Values from experiment

formula & method & isomer shift [mm/s] \\
\hline
DyFe4B4 (R1+eFe4B4 tetragonal (eta phase), relative to iron at room temperature; approximate formula, slight rare-earth excess, for Fe, 300 K) & experiment & 0.014 \\
Si (vs alpha-Fe; dilute Fe impurity, substitutional, neutral, for Fe, 298 K) & experiment & -0.17 \\
Ag5Fe3F14 (relative to α-Fe at 300 K, for Fe, 80 K) & experiment & 0.551 \\
Ru(NH3)5(N2)Cl2 (relative to Ru metal at 4.2 K, for Ru, 4.2 K) & experiment & -0.62 \\
Pt (dilute 57Co(57Fe) impurity in the bulk lattice; shift of K4Fe(CN)6 absorber relative to this source matrix, for Fe) & experiment & -0.39 \\
EuS (151Eu, Eu2+, against Eu2O3, for Eu, 298 K) & experiment & -12.52 \\
Fe2O3 (powder, ε, orthorhombic, against metallic iron; Fe4 site, for Fe, 298 K) & experiment & 0.17 \\
Fe2.75Cr0.25Al0.5Si0.5 (relative to alpha-Fe; Fe with 8 Fe nearest neighbours (B site), for Fe, 298 K) & experiment & 0.053 \\